SiC (4H, 298 K) was studied experimentally, and its band gap equals 3.1 eV.
As measured, In0.47Ga0.53As (direct, 300 K) is found to have a band gap of 0.8 eV.
As measured, ZnTe (p-type electrode) is found to have a band gap of 2.3 eV.
As measured, AlAs (zincblende, indirect, 300 K) is found to have a band gap of 2.1 eV.
Ga2O3 (β, REELS) was studied experimentally, and its band gap equals 4.6 eV.
As measured, CsF (Fm-3m, rock salt, mostly low-temperature values) is found to have a band gap of 9.8 eV.
As measured, Ge2Sb2Te5 (amorphous, approximate mobility gap) is found to have a band gap of 0.7 eV.
As measured, Ag2BaSnS4 (orthorhombic) is found to have a band gap of 1.8 eV.
As measured, LaAlO3 (film, photoconductivity) is found to have a band gap of 5.7 eV.
CuGaSe2 (I-42d, chalcopyrite, direct) was studied experimentally, and its band gap equals 1.7 eV.
As measured, ZnS (thermal gap from intrinsic semiconduction, intrinsic conductivity) is found to have a band gap of 3.8 eV.
LaAlO3 (perovskite) was studied experimentally, and its band gap equals 5.6 eV.
InAs (film, direct, epitaxial single crystal on (100) GaAs, n = 1e17 to 1e18 cm-3, electroreflectance, 300 K) was studied experimentally, and its band gap equals 0.3 eV.
CdS (bulk value) was studied experimentally, and its band gap equals 2.6 eV.
C (cubic, indirect) was studied experimentally, and its band gap equals 5.5 eV.
As measured, P (black phosphorus, orthorhombic, direct, bulk) is found to have a band gap of 0.3 eV.
CsI was studied experimentally, and its band gap equals 6.0 eV.
Ga2O3 (C2/m, β, indirect, Mg-doped, (010) plane, polarized transmittance, 298 K) was studied experimentally, and its band gap equals 4.4 eV.
As measured, LiLu(MoO4)2 (I41/a, scheelite-type) is found to have a band gap of 3.6 eV.
As measured, Y2O3 is found to have a band gap of 6.0 eV.
CdTe was studied experimentally, and its band gap equals 1.6 eV.
As measured, Ne (solid) is found to have a band gap of 21.7 eV.
Ga0.5In0.5P (film, photoluminescence peak energy, disordered alloy, photoluminescence, 4 K) was studied experimentally, and its band gap equals 2.0 eV.
As measured, AgGaS2 (thermal gap, 300 K) is found to have a band gap of 2.7 eV.
GaN (hexagonal, direct, 300 K) was studied experimentally, and its band gap equals 3.4 eV.
As measured, InAs (F-43m, zincblende, low (cryogenic) temperature) is found to have a band gap of 0.4 eV.
Si (thermal gap, 300 K) was studied experimentally, and its band gap equals 1.1 eV.
GaAs (low temperature) was studied experimentally, and its band gap equals 1.5 eV.
ScN (Fm-3m, rock-salt) was studied experimentally, and its band gap equals 0.9 eV.
Ga2O3 (κ) was studied experimentally, and its band gap equals 4.9 eV.
As measured, AlSb (F-43m, zincblende, indirect, optical, 0 K) is found to have a band gap of 1.7 eV.
Ga0.5In0.5P (film, CuPt-type ordered, partially ordered, grown at 650 C, photoluminescence, 300 K) was studied experimentally, and its band gap equals 1.9 eV.